Values from experiment

formula & method & Vickers hardness [kgf/mm²] \\
\hline
ZrC & experiment & 2925 \\
Pd (annealed, 99.9% purity, 298 K) & experiment & 37 \\
HfC (Fm-3m, NaCl type, microhardness) & experiment & 2900 \\
Zr2(Fe0.75Ni0.25) (polycrystal, body-centred tetragonal Zr2Fe type, phase in electron-beam-heated diffusion layer, approximate composition) & experiment & 430 \\